Measured properties

composition, source, formation enthalpy [kcal/mol]
"AlBr3 (monoclinic, AlCl3 type, 298 K)", measured, -126
AlCl3 (298 K), measured, -164
K2UCl6 (298 K), measured, -462
(NH4)2SO3(H2O) (298 K), measured, -284